composition	Néel temperature (experimental) [K]
Fe0.91Co0.09S (P63/mmc, polycrystal, NiAs type)	620
Co3O4 (normal spinel)	29.92
ErFeO3 (approximate value)	600
CaMn2O4 (orthorhombic)	225